- ZnSiF6(H2O)6 (R-3, at 589 nm, trigonal, I6_1 type, in the basal plane): refractive index (measured) 1.3824
- CdS (at 589.3 nm, in the basal plane, 293 K): refractive index (measured) 2.506
- SnO2 (rutile): refractive index (measured) 2.006
- CoSO4(H2O)5 (at 589 nm, greatest principal value): refractive index (measured) 1.55
- TiO2 (film, at 546 nm, thermal film): refractive index (measured) 2.73
- Na2HAsO4(H2O)7 (at 535 nm, least principal value): refractive index (measured) 1.4654
- SrTiO3 (at 486 nm): refractive index (measured) 2.49
- NH4Tb(SO4)2(H2O)4 (n_y of biaxial crystal): refractive index (measured) 1.555
- NaCl (at 300 nm, cubic): refractive index (measured) 1.6066
- LiNbO3 (average index): refractive index (measured) 2.2
- ZnS (cubic (point group -43m)): refractive index (measured) 2.37
- MgH2 (at 589 nm, middle principal value): refractive index (measured) 1.95